Experimental results

Task: give the experimental result for Rb (Im-3m, bcc).
Answer: heat of fusion 0.53 kcal/mol

Task: give the experimental result for Dy.
Answer: heat of fusion 2.643 kcal/mol

Task: give the experimental result for NaNO3.
Answer: heat of fusion 3.84 kcal/mol

Task: give the experimental result for ZnCl2.
Answer: heat of fusion 2.45 kcal/mol